Laboratory data

As measured, NaFe(SO4)2(H2O)6 (C2/c, amarillite, measured specific gravity) is found to have a density of 2.2 g/cm³.

Ti (hcp) was studied experimentally, and its density equals 4.5 g/cm³.

K0.5Na0.5NbO3 (ceramic, theoretical density reference value) was studied experimentally, and its density equals 4.5 g/cm³.

CuO (C2/c, tenorite, 299 K) was studied experimentally, and its density equals 6.5 g/cm³.

As measured, SiO2 (quartz, twinned pegmatite quartz, unheated, 298 K) is found to have a density of 2.6 g/cm³.

GdB6 (X-ray density, nominal MB6) was studied experimentally, and its density equals 5.3 g/cm³.

K2CdGe3Se8 (monoclinic) was studied experimentally, and its density equals 4.2 g/cm³.

ZnBr2 (298 K) was studied experimentally, and its density equals 4.2 g/cm³.

As measured, CuSe (P63/mmc, α, klockmannite, directly measured density) is found to have a density of 6 g/cm³.

As measured, ZrO2 (P21/c, monoclinic) is found to have a density of 5.8 g/cm³.

Tl4Cu(Cu2(B18O28(OH)8))(H2O)10 (Amm2) was studied experimentally, and its density equals 2.7 g/cm³.

Cu (Fm-3m, fcc, 298 K) was studied experimentally, and its density equals 8.9 g/cm³.

Y2SiO4S (from X-ray cell) was studied experimentally, and its density equals 4.5 g/cm³.

Mg2Sn (300 K) was studied experimentally, and its density equals 3.6 g/cm³.

PH4I (90 K) was studied experimentally, and its density equals 2.9 g/cm³.

IrSbS (tolovkite, calculated from X-ray cell) was studied experimentally, and its density equals 10 g/cm³.

Cu3ScSe3 (P-3, trigonal) was studied experimentally, and its density equals 6.5 g/cm³.

CsCdLuTe3 (orthorhombic, calculated from X-ray cell) was studied experimentally, and its density equals 6.1 g/cm³.

As measured, NaCaB5O9(H2O)8 (ulexite) is found to have a density of 2 g/cm³.

As measured, Ti (commercial purity) is found to have a density of 4.5 g/cm³.

MoSi2 (tetragonal) was studied experimentally, and its density equals 6.1 g/cm³.

Zr3Rh (amorphous, melt-spun metallic glass, nominal composition) was studied experimentally, and its density equals 7.5 g/cm³.

Mn5(OH)4(AsO4)2 (P212121, arsenoclasite) was studied experimentally, and its density equals 4.2 g/cm³.

RbI was studied experimentally, and its density equals 3.6 g/cm³.